composition	monoclinic angle β (lab-measured) [°]
ZrO2 (baddeleyite)	99.2
KClO3 (298 K)	109.65